Values from experiment

formula	electron mobility (experimental) [cm²/(V s)]
ZnS (lightly doped, 300 K)	120
SiC (1e+16 carriers per cm³, 4H, n-type, carriers field is donor concentration, in the basal plane)	800
Si (Fd-3m, diamond, high purity, Hall, 300 K)	1560
GaSb (bulk, approximate value, 300 K)	4000
Ga0.5In0.5Sb (polycrystal, 1e+18 carriers per cm³, Te-doped, 300 K)	4375
SiC (P63mc, 8e+17 carriers per cm³, 6H, n-type, sublimation-grown bulk)	140
GaP (n-type, Hall, 300 K)	84
ZnO (ceramic, sintered)	50
GaAs (n-type, carrier density 1e15-1e16 cm-3, directionally crystallized, 300 K)	4500
GaAs (3.2e+16 carriers per cm³, n-type, undoped, annealed at 800 C, not irradiated, Hall, 300 K)	4350
PbSe	1500
Si (film, P-doped epitaxial layer, Hall, 298 K)	953